By experiment, one obtains for TiO (NaCl type) a superconducting temperature of 0.58 K.